CuTe2Br (monoclinic) by measurement -> monoclinic angle β 135.1 °
S3N2O2 by measurement -> monoclinic angle β 96.64 °
PbN2S2(NH3) (monoclinic) by measurement -> monoclinic angle β 94.4 °
Na2Fe5Si8O22(OH)2 (riebeckite, tremolite type) by measurement -> monoclinic angle β 103.31 °
CsB5O8 (α-HT, P21/c setting) by measurement -> monoclinic angle β 116.64 °
Li2CrF6 (Na2SnF6 type) by measurement -> monoclinic angle β 117.27 °
TlAlP2O7 (NaFeP2O7 (I) type) by measurement -> monoclinic angle β 105.98 °
Ca2P6O17 (P21/c setting) by measurement -> monoclinic angle β 111.12 °
La4Si2O7N2 by measurement -> monoclinic angle β 110.92 °
K2CO3 by measurement -> monoclinic angle β 98.703 °
CaSiF6(H2O)2 (monoclinic) by measurement -> monoclinic angle β 99 °
Rb3BP2 by measurement -> monoclinic angle β 110.53 °
DyTaO4 (M (monoclinic)) by measurement -> monoclinic angle β 95.6 °
Mg1.06Fe5.94O9 (monoclinic C2/m, Fe7O9 type, 298 K) by measurement -> monoclinic angle β 102.05 °
Tl2PbGeS4 (monoclinic) by measurement -> monoclinic angle β 94.08 °
F (α, mC8, 4.2 K) by measurement -> monoclinic angle β 102.17 °
ZnSiO3 (monoclinic pyroxene (clinopyroxene)) by measurement -> monoclinic angle β 111.42 °
NbP2 (NbAs2 type) by measurement -> monoclinic angle β 119.1 °
AgTaO3 (perovskite) by measurement -> monoclinic angle β 90.35 °
K2ZrSi2O7 (khibinskite, synthetic) by measurement -> monoclinic angle β 117.07 °
GaSb2S3Se (monoclinic) by measurement -> monoclinic angle β 90 °
Br2Sb3F16 by measurement -> monoclinic angle β 93.7 °
Ce3Cl(SiS4)2 (monoclinic) by measurement -> monoclinic angle β 97.07 °
(BrF2)2GeF6 (monoclinic) by measurement -> monoclinic angle β 116.6 °
EuI2 (EuI2 type, monoclinic) by measurement -> monoclinic angle β 98 °
ErP5O14 (type II) by measurement -> monoclinic angle β 91.28 °
Zn2Fe(PO4)2(H2O)4 (phosphophyllite) by measurement -> monoclinic angle β 121.14 °
Ca14Nb2(Si2O7)4O6F2 (niocalite) by measurement -> monoclinic angle β 110.1 °
Cr2P6O18 by measurement -> monoclinic angle β 105.85 °
Dy4Al2O9 by measurement -> monoclinic angle β 108.16 °
Cd0.66Mn2.34Fe(PO4)3 (alluaudite type) by measurement -> monoclinic angle β 115.2 °
ICl (β) by measurement -> monoclinic angle β 91.35 °